Values from experiment

Q: What heat of fusion has been measured for SiCl4?
A: 7.7 kJ/mol.

Q: What heat of fusion has been measured for Ta (Im-3m, bcc)?
A: 34 kJ/mol.

Q: What heat of fusion has been measured for PuCl3 (hexagonal)?
A: 64 kJ/mol.

Q: What heat of fusion has been measured for TlI?
A: 15 kJ/mol.